Values from experiment

Experiment gives Na2Si2O5 (amorphous) a Young's modulus of 60 GPa. Experiment gives Re (673 K) a Young's modulus of 422 GPa. Experiment gives SiC (α, whisker, vendor data) a Young's modulus of 483 GPa. Experiments find that Ag (99.99% pure, 300 K) has a Young's modulus of 76 GPa. Experiments find that Si (whisker, 298 K) has a Young's modulus of 179 GPa. Experiment gives MoS2 (bulk, in the basal plane) a Young's modulus of 238 GPa. Experiments find that SiC (ceramic, α, hot-pressed, minor β and glassy grain boundary phase) has a Young's modulus of 442 GPa. Experiments find that Ni (polycrystal, electrodeposited at 50 mA/cm2, sulfamate bath, in-plane tension) has a Young's modulus of 160 GPa.